compound & method & unit cell \\
\hline
NH4Cl0.842Br0.158 (powder, solid) & experiment & a = 3.89 Å \\
V3O7 & experiment & a = 21.93 Å, b = 3.68 Å, c = 18.51 Å \\
Y0.0176U0.9824Be13 & experiment & a = 10.25 Å \\
KMnF4(H2O) (C2/c setting, 298 K) & experiment & b = 6.21 Å \\
MoB2 (hexagonal) & experiment & a = 3.05 Å, c = 3.11 Å \\
ReN0.43 (Pm-3m, Fe4N type) & experiment & a = 3.92 Å \\
LiReO3 (R3c, powder, LiNbO3 type) & experiment & a = 5.1 Å, c = 13.4 Å \\
InTe (I4/mcm, TlSe type (B37)) & experiment & a = 8.42 Å, c = 7.12 Å \\
PuP (Fm-3m, NaCl type) & experiment & a = 5.64 Å \\
BePd (Pm-3m, CsCl type, 298 K) & experiment & a = 2.82 Å \\
SrTb2S4 (CaFe2O4 type) & experiment & a = 11.96 Å, b = 14.35 Å, c = 4.01 Å \\
K2ReCl6 (Fm-3m, K2PtCl6 type, 120 K) & experiment & a = 9.79 Å \\
Nb2O5 (I4/mmm, M) & experiment & a = 20.44 Å \\
SrU4O13 (monoclinic, subcell related to U3O8) & experiment & a = 6.73 Å, b = 4.19 Å, c = 4.07 Å \\
SiO2 (α-cristobalite) & experiment & a = 4.97 Å, c = 6.93 Å \\
BaBe2Si2O7 (barylite) & experiment & a = 9.82 Å, b = 11.67 Å, c = 4.69 Å \\
XeF3Sb2F11 (triclinic) & experiment & a = 8.24 Å, b = 9.98 Å, c = 8 Å \\
LaGa2 (P6/mmm, AlB2 type) & experiment & a = 4.32 Å, c = 4.42 Å \\
Li2FeS2 (CdI2 type, hexagonal sublattice cell) & experiment & a = 3.91 Å, c = 6.28 Å \\
ZnV2O4 (Fd-3m, spinel) & experiment & a = 8.44 Å \\
GdMnO3 (orthorhombic) & experiment & c = 7.43 Å \\
DySF (P4/nmm, PbFCl type) & experiment & c = 6.79 Å \\
YBa2Cu3O7 (ceramic, orthorhombic, oxygen-deficient, O7-y, 298 K) & experiment & a = 3.83 Å, b = 3.88 Å, c = 11.66 Å \\
TiO2 (I41/amd, anatase) & experiment & a = 3.8 Å, c = 9.5 Å \\